According to lab measurements, BaCe0.9Gd0.1O2.95 (orthorhombic perovskite) has a unit cell of a = 8.773 Å, b = 6.244 Å, c = 6.22 Å. In the laboratory, MoBe2 (P63/mmc, C14) shows a unit cell of a = 4.44 Å, c = 7.29 Å. In the laboratory, TiSe (P63/mmc, NiAs type (B8)) shows a unit cell of a = 3.56 Å, c = 6.22 Å. According to lab measurements, ZnTm2S4 (olivine type) has a unit cell of b = 7.747 Å. In the laboratory, Hf0.008Zr0.992TiO4 (ceramic, low-temperature form, slowly cooled from 1200 C) shows a unit cell of a = 4.814 Å, b = 5.4 Å, c = 5.032 Å. In the laboratory, Ga6Pu (P4/nbm, Ga6Pu type) shows a unit cell of a = 5.942 Å, c = 7.617 Å. In the laboratory, Li4SiO4 (monoclinic) shows a unit cell of a = 5.14 Å, b = 6.1 Å, c = 5.3 Å. According to lab measurements, NaBePO4 (beryllonite) has a unit cell of a = 8.15 Å, b = 7.78 Å, c = 14.2 Å.